Experiment gives Eu(OH)2Cl (1s monoclinic) a unit cell of a = 6.166 Å.
Experiment gives Cs(MoO2)HP2O7 a unit cell of a = 9.67 Å, b = 14.23 Å, c = 6.265 Å.
Experiments find that FePt (P4/mmm, film, L1_0, face-centred tetragonal cell, annealed) has a unit cell of a = 3.86 Å, c = 3.75 Å.
Experiment gives BeF2 (quartz type, 473 K) a unit cell of a = 4.75 Å, c = 5.225 Å.
Experiment gives TaC (cF8) a unit cell of a = 4.46 Å.
Experiments find that Fe2.75Ti0.25O4 (Fd-3m, inverse spinel) has a unit cell of a = 8.44 Å.
Experiment gives Ti2C1.25 (P3121) a unit cell of a = 3.06 Å, c = 14.91 Å.
Experiments find that B (tetragonal, 192 atoms per cell) has a unit cell of a = 10.12 Å, c = 14.14 Å.
Experiments find that Na3.10Eu2.90GaAs4 (hexagonal, 200 K) has a unit cell of a = 9.557 Å, c = 7.432 Å.
Experiments find that Ru2Si3 (Ru2Si3 type, orthorhombic, 300 K) has a unit cell of a = 11.057 Å, b = 8.934 Å, c = 5.533 Å.
Experiment gives Y2(UO2)4(CO3)3O4(H2O)14 (kamotoite-(Y)) a unit cell of a = 12.352 Å, b = 12.943 Å, c = 19.441 Å.
Experiment gives TbNi12B6 (298 K) a unit cell of a = 9.536 Å, b = 7.382 Å, c = 10.991 Å.
Experiment gives Pd2.2S (cubic) a unit cell of a = 8.93 Å.
Experiments find that Pb(Sc0.5Ta0.5)O3 (Fm-3m, ordered perovskite, doubled superstructure cell, B-site ordered) has a unit cell of a = 8.14 Å.
Experiment gives Tl2Ba2CaCu2O8 (tetragonal, 2212) a unit cell of a = 3.85 Å, c = 29.4 Å.
Experiment gives K2AlF5(H2O) a unit cell of a = 9.19 Å, b = 8.11 Å, c = 7.45 Å.
Experiment gives K (bcc, 298 K) a unit cell of a = 5.344 Å.
Experiments find that K2PbNi(NO2)6 (J2_1 or related) has a unit cell of a = 10.57 Å.
Experiment gives TiC (film, C/Ti ratio 0.8-0.95) a unit cell of a = 4.329 Å.
Experiment gives F (α) a unit cell of a = 5.5 Å, b = 3.28 Å, c = 7.28 Å.
Experiment gives Er3Ni6Al2 (Im-3m, Ce3Ni6Si2 type) a unit cell of a = 8.88 Å.
Experiments find that Co7Hf (hexagonal, 298 K) has a unit cell of a = 5.477 Å, c = 8.07 Å.
Experiment gives Bi1.8Fe1.2SbO7 (Fd-3m, pyrochlore) a unit cell of a = 10.443 Å.
Experiment gives TiB2 a unit cell of a = 3.03 Å.
Experiment gives (NH4)3HP2O7 a unit cell of a = 6.63 Å, b = 19.74 Å, c = 7.09 Å.
Experiment gives ZnK2P2O7 a unit cell of a = 7.86 Å, c = 11.324 Å.
Experiment gives Ca22(SiO4)8O4S2 (tetragonal) a unit cell of a = 10.452 Å.
Experiment gives N2H5Cl (solid, orthorhombic) a unit cell of a = 12.49 Å, b = 21.85 Å, c = 4.41 Å.
Experiments find that Ca4Al6O12(SO4) (tetragonal) has a unit cell of a = 9.17 Å, c = 9.15 Å.
Experiments find that Hf2Rh3 (CuAu type) has a unit cell of a = 4.35 Å, c = 3.451 Å.
Experiments find that Cs8P8O24(H2O)8 has a unit cell of a = 7.666 Å, b = 11.569 Å, c = 11.634 Å.
Experiments find that Na2GeS3 (monoclinic) has a unit cell of c = 5.72 Å.